{"formula": "As2S3 (along b)", "source": "measured", "electronic permittivity": 5.7}
{"formula": "GaN (film)", "source": "measured", "electronic permittivity": 5.14}
{"formula": "CuInS2 (I-42d, chalcopyrite, from refractive index squared)", "source": "measured", "electronic permittivity": 6.3}
{"formula": "Pb0.63Sn0.37Te (2.3e+20 carriers per cm³, p-type, 300 K)", "source": "measured", "electronic permittivity": 32.3}
{"formula": "NaCl (square of refractive index)", "source": "measured", "electronic permittivity": 2.33}
{"formula": "RbI (Fm-3m, rock salt)", "source": "measured", "electronic permittivity": 2.61}
{"formula": "Na0.99Ca0.01Al1.01Si2.99O8 (plagioclase, var. albite, at optical frequencies)", "source": "measured", "electronic permittivity": 2.34}
{"formula": "NaBr (squared refractive index extrapolated from visible to infinite wavelength)", "source": "measured", "electronic permittivity": 2.6}
{"formula": "LiI", "source": "measured", "electronic permittivity": 3.55}
{"formula": "InP (zincblende)", "source": "measured", "electronic permittivity": 9.6}
{"formula": "NaCl (cubic)", "source": "measured", "electronic permittivity": 2.25}
{"formula": "Cu2ZnSnS4 (Sellmeier extrapolation to infinite wavelength)", "source": "measured", "electronic permittivity": 6.95}
{"formula": "KNbO3", "source": "measured", "electronic permittivity": 4.69}
{"formula": "GaAs (below interband, above phonon frequencies)", "source": "measured", "electronic permittivity": 10.9}
{"formula": "KI (cubic)", "source": "measured", "electronic permittivity": 2.7}
{"formula": "C (Fd-3m, diamond)", "source": "measured", "electronic permittivity": 5.7}